- SiO2 (amorphous, film, implanted P, N2 anneal, mobile fraction only (about 20% of P), for P, 1373 K): diffusion coefficient (measured) 5e-15 cm²/s
- Zr (P63/mmc, α, for Fe, in the basal plane, 1131 K): diffusion coefficient (measured) 9.9e-07 cm²/s
- Al (for Mg, 773 K): diffusion coefficient (measured) 8.5e-10 cm²/s
- La0.80Sr0.20MnO3 (tracer D*, 1 atm O2, for O, 1173 K): diffusion coefficient (measured) 1.6e-13 cm²/s
- Co0.95Ga0.0333O (polycrystal, tracer diffusion, 90-95% dense, for Co, 1783 K): diffusion coefficient (measured) 2.12e-07 cm²/s
- Ti0.91V0.09 (for V, 1473 K): diffusion coefficient (measured) 7.5e-09 cm²/s
- Ag (lattice diffusion, for Sb, 750 K): diffusion coefficient (measured) 1.2e-12 cm²/s
- Ti0.8672Mo0.1145Zr0.0183 (Im-3m, bcc, ternary interdiffusion, main coefficient MoMo, Ti as solvent, for Mo, 1373 K): diffusion coefficient (measured) 2.31e-10 cm²/s
- Mn0.197Ni0.803 (chemical interdiffusion, for Mn, 1323 K): diffusion coefficient (measured) 5.84e-10 cm²/s
- FeO (for Fe, 1273 K): diffusion coefficient (measured) 9e-08 cm²/s
- Fe (Fm-3m, γ, at 1.4 wt% C, for C, 1273 K): diffusion coefficient (measured) 7.7e-07 cm²/s
- Pu (1.7 at% Mg, for Mg, 748 K): diffusion coefficient (measured) 1.3e-10 cm²/s
- Cu (interdiffusion, 5.6 at.% Sn initially, for Sn, 1123 K): diffusion coefficient (measured) 3.9e-09 cm²/s
- Fe0.97V0.03 (γ, chemical diffusion, for V, 1474 K): diffusion coefficient (measured) 3.2e-11 cm²/s
- Pb (initial concentration 1 at% Cd, for Cd, 525 K): diffusion coefficient (measured) 8.6e-10 cm²/s
- Fe (α, for H, 573 K): diffusion coefficient (measured) 0.00017 cm²/s
- Ge (for Sb, 923 K): diffusion coefficient (measured) 2.5e-13 cm²/s
- Sn (I41/amd, β, for Cu, along a, 423 K): diffusion coefficient (measured) 1.99e-07 cm²/s
- YBa2Cu3O7 (undoped, silver-free, for O, 923 K): diffusion coefficient (measured) 9.24e-06 cm²/s
- UO2 (effective, from in-pile release analysis, for I, 1042 K): diffusion coefficient (measured) 2.7e-17 cm²/s
- Ti (polycrystal, α, for Mn, 1124 K): diffusion coefficient (measured) 1.42e-09 cm²/s
- KAlSi3O8 (microcline, for Na, 1123 K): diffusion coefficient (measured) 2e-10 cm²/s
- Fe (γ, dilute solid solution, for H, 1373 K): diffusion coefficient (measured) 0.00028 cm²/s
- Cr0.81Fe0.19 (α, interdiffusion, for Cr-Fe, 1523 K): diffusion coefficient (measured) 4.9e-10 cm²/s
- SiO2 (amorphous, Ilmenau fused quartz, volume diffusion, for Na, 1073 K): diffusion coefficient (measured) 1.5e-06 cm²/s
- Mo0.1U0.9 (γ, intrinsic (partial) coefficient, for Mo, 1323 K): diffusion coefficient (measured) 1.3e-08 cm²/s
- Be (Cu-Be interdiffusion in Be-rich solid solution, for Cu, 1113 K): diffusion coefficient (measured) 5.1e-10 cm²/s
- La0.5Sr0.5MnO3 (tracer, oxygen-deficient (3-delta), pO2 70 kPa, for O, 1073 K): diffusion coefficient (measured) 8e-14 cm²/s
- Ti (α, for C, 1009 K): diffusion coefficient (measured) 2e-09 cm²/s
- Fe (γ, for Fe, 1273 K): diffusion coefficient (measured) 1.1e-12 cm²/s
- Mo0.06U0.94 (γ, intrinsic (partial) coefficient, for Mo, 1223 K): diffusion coefficient (measured) 2.1e-09 cm²/s
- SiO2 (amorphous, film, phosphorus-implanted, 30 keV, 3e15 cm-2, approximate value, for P, 1373 K): diffusion coefficient (measured) 3e-16 cm²/s